Laboratory data

## Hg4N2(SO4) (F-43m, gianellaite)
Measured results
unit cell: a = 9.521 Å

## MnSO4
Measured results
unit cell: a = 6.845 Å, b = 8.041 Å

## Ba0.9CoO2.60 (P63/mmc, 12H)
Measured results
unit cell: a = 5.661 Å, c = 28.463 Å

## PbWO4 (PbWO4-III, monoclinic, high-pressure phase)
Measured results
unit cell: a = 12.709 Å, b = 7.048 Å, c = 7.348 Å

## Zr2Al3 (orthorhombic)
Measured results
unit cell: a = 9.617 Å, b = 13.934 Å, c = 5.584 Å

## Ti3Ga5 (P4/mbm, Al5Ti3 type)
Measured results
unit cell: a = 11.17 Å, c = 3.99 Å

## BaNiO3 (hexagonal)
Measured results
unit cell: a = 5.629 Å, c = 4.811 Å

## CePt3B (P4mm, powder, tetragonal, 298 K)
Measured results
unit cell: a = 4.003 Å, c = 5.074 Å

## KB5O6(OH)4(H2O)2
Measured results
unit cell: a = 11.062 Å, b = 11.175 Å, c = 9.041 Å

## NdAlO3 (rhombohedral, hexagonal cell)
Measured results
unit cell: a = 5.319 Å, c = 12.91 Å

## Y2O3 (Ia-3, film, cubic, phase in plasma-sprayed ZrO2-Y2O3 coating)
Measured results
unit cell: a = 10.608 Å

## Mg2Al9O7(SiO4)4(OH)
Measured results
unit cell: a = 7.887 Å, b = 16.552 Å, c = 5.635 Å

## Zr(HPO4)0.85(HPO3)1.15(H2O)0.5 (powder)
Measured results
unit cell: a = 9.33 Å, b = 5.39 Å, c = 14.35 Å

## Ca(IO3)2 (lautarite)
Measured results
unit cell: a = 7.18 Å, b = 11.38 Å, c = 7.32 Å

## Dy3Al5O12 (Ia-3d, garnet)
Measured results
unit cell: a = 12.042 Å

## LiBi (P4/mmm, L1_0, face-centred tetragonal cell)
Measured results
unit cell: a = 4.75 Å, c = 4.25 Å